Measured properties

Q: What defect level below the conduction band has been measured for Si (acceptor, approximate value, for VO (vacancy-oxygen, A-center))?
A: 0.17 eV.

Q: What defect level below the conduction band has been measured for Si (shallow donor, for P)?
A: 0.044 eV.

Task: give the experimental result for SiC (P63mc, film, 4H, single donor, EH6/7 peak, n-type epilayer, for C vacancy).
Answer: defect level below the conduction band 1.5 eV

Q: What defect level below the conduction band has been measured for Si (electron trap, 1 MeV electron irradiated, for phosphorus-vacancy pair)?
A: 0.44 eV.

Q: What defect level below the conduction band has been measured for C (diamond, donor, substitutional doping, for N)?
A: 1.7 eV.

Q: What defect level below the conduction band has been measured for Ge (acceptor, for Mn)?
A: 0.37 eV.

Q: What defect level below the conduction band has been measured for GaAs (electron trap, n-type, for dislocation)?
A: 0.68 eV.

Q: What defect level below the conduction band has been measured for Si (acceptor, heavily deformed, dislocation density about 1e9 cm-2, for dislocation)?
A: 0.43 eV.